As measured, PtSn2 (Fm-3m, fluorite or antifluorite type) is found to have a unit cell of a = 6.426 Å. As measured, K2CuF4 (I4/mmm, K2MgF4 type) is found to have a unit cell of a = 4.155 Å, c = 12.74 Å. As measured, Mn3P (I-4, Fe3P type) is found to have a unit cell of c = 4.58 Å. Cu0.1PbMo6S8 was studied experimentally, and its unit cell equals a = 9.25 Å, c = 11.48 Å. As measured, Mg2VO4 (Fd-3m, spinel, quenched from 850 C) is found to have a unit cell of a = 8.391 Å. As measured, Cu2Ga4Te7 (F-43m, sphalerite) is found to have a unit cell of a = 5.93 Å. As measured, Rh is found to have a unit cell of a = 3.798 Å. Fe2Al9Si4O22(OH)2 (staurolite, 298 K) was studied experimentally, and its unit cell equals a = 7.9 Å, b = 16.65 Å, c = 5.63 Å. As measured, Hf0.727Zr0.273TiO4 (ceramic, low-temperature form, slowly cooled from 1200 C) is found to have a unit cell of a = 4.763 Å, b = 5.533 Å, c = 5.04 Å. GaAs was studied experimentally, and its unit cell equals a = 5.7 Å. As measured, CdSe (single lattice constant listed, cubic cell) is found to have a unit cell of a = 6.05 Å. Mn3Zn0.5Ge0.5N (295 K) was studied experimentally, and its unit cell equals a = 3.919 Å. SnO2 (powder) was studied experimentally, and its unit cell equals a = 4.737 Å, c = 3.186 Å. As measured, CoZr (Pm-3m, B2) is found to have a unit cell of a = 3.197 Å. As measured, Dy(Fe0.71Mo0.29)12 (I4/mmm, ThMn12 type) is found to have a unit cell of a = 8.574 Å, c = 4.8 Å. As measured, HfSe3 (ZrSe3 type) is found to have a unit cell of a = 5.388 Å, b = 3.722 Å, c = 9.428 Å. Cu2PbSiS4 (α, trigonal) was studied experimentally, and its unit cell equals c = 15.174 Å. Cu2SrSiS4 (trigonal) was studied experimentally, and its unit cell equals a = 6.071 Å. As measured, Nd0.9Eu0.1CrO3 (polycrystal, orthorhombic perovskite) is found to have a unit cell of a = 5.484 Å, b = 7.688 Å, c = 5.415 Å. Sr(La0.5Ta0.5)O3 ((NH4)3FeF6 type) was studied experimentally, and its unit cell equals a = 8.27 Å. Na2Ti2Sb2O (I4/mmm, anti-K2NiF4 type) was studied experimentally, and its unit cell equals a = 4.144 Å, c = 16.561 Å. NpC (Fm-3m, NaCl type) was studied experimentally, and its unit cell equals a = 5.004 Å. As measured, Na3P (P63/mmc, Na3As type) is found to have a unit cell of a = 4.98 Å, c = 8.8 Å. HBr (face-centred cubic, high-temperature form, above 110 K) was studied experimentally, and its unit cell equals a = 5.77 Å.